Measured properties

| formula | unit cell, experimental |
|---|---|
| NbC (before irradiation) | a = 4.471 Å |
| Th2Au (I4/mcm, C16) | a = 7.462 Å, c = 5.989 Å |
| Ag2O (Pn-3m, cubic C3) | a = 4.726 Å |
| NH4HSO4 (monoclinic, ferroelectric Pc, pseudo-orthorhombic cell Ba, 243 K) | a = 24.37 Å |
| VSi2 (hexagonal) | a = 4.572 Å |
| NaCs2Bi(NO2)6 (Fm-3, K3Co(NO2)6 type) | a = 11.15 Å |
| Rb2Pt(CN)4(FHF)0.38 (body-centered tetragonal) | a = 12.66 Å, c = 5.58 Å |
| KGe (cP64) | a = 12.78 Å |
| NaCr(SiO3)2 (ureyite, diopside type) | a = 9.55 Å, b = 8.712 Å, c = 5.273 Å |
| DyRu3B2 (P6/mmm, hexagonal CeCo3B2 type) | a = 5.485 Å |
| Tl (P63/mmc, α-hcp, along a) | a = 3.456 Å |
| Pa2OF8 (body-centered cubic) | a = 8.406 Å |